Laboratory data

MgO (100 Hz to 100 MHz) | lab-measured | static permittivity 9.7
BaTiO3 (constant stress, [111]-poled multidomain, 20 um domains, along [111], 298 K) | lab-measured | static permittivity 2117
Li2B4O7 ((110)-cut <001>-propagation SAW substrate) | lab-measured | static permittivity 9.5
BaTiO3 (film, ALD film, after annealing) | lab-measured | static permittivity 165
Sr2Nb2O7 (component 22, at 1 kHz, along b, 298 K) | lab-measured | static permittivity 46
Pb3O4 (minium, at 400 MHz) | lab-measured | static permittivity 17.8
SiC (6H, 300 K) | lab-measured | static permittivity 9.8
CaCO3 (tensor component 11, at 94 GHz, along a, 298 K) | lab-measured | static permittivity 8.67
Bi0.1Pb0.9Yb0.1Ti0.9O3 (ceramic) | lab-measured | static permittivity 650
Ag3SbS3 (R3c, pyrargyrite, constant stress, along c) | lab-measured | static permittivity 24.7
Mg2Al4Si5O18 (ceramic, cordierite, real part, microwave absorber matrix) | lab-measured | static permittivity 4.5
PbTi0.4116Zr0.5194V0.049Cd0.01W0.01O3 (ceramic, poled, constant stress, along poling axis, along c) | lab-measured | static permittivity 510
Al2O3 (ceramic, 99% purity, at 1 MHz) | lab-measured | static permittivity 9.8
GaSe (P63/mmc, hexagonal, along c) | lab-measured | static permittivity 6.18
SiO1.72N0.285 (amorphous, film, at 1 MHz) | lab-measured | static permittivity 5.4
HfO2 (approximate value, 298 K) | lab-measured | static permittivity 17